Experimental results

Ni (at 600 nm, electrolytic, polished) by measurement -> reflectance 64.9 %
NiS (at 470 nm, millerite, R'e, section may not be exactly parallel to c, along c) by measurement -> reflectance 44.8 %
CaWO4 (I41/a, at 546 nm, scheelite, along c) by measurement -> reflectance 10.3 %
FeS2 (Pnnm, at 400 nm, marcasite, R1, lower of two polarisations, polished section) by measurement -> reflectance 40.6 %
Au (at 650 nm, native gold) by measurement -> reflectance 90 %
Cu3AsS4 (enargite, green light, least principal value) by measurement -> reflectance 24.28 %
Ag3AsS3 (R3c, at 580 nm, proustite, R2, higher of two polarisations) by measurement -> reflectance 30.3 %
MnO2 (at 540 nm, pyrolusite, maximum) by measurement -> reflectance 31 %
SrSO4 (at 10000 nm, celestite) by measurement -> reflectance 15 %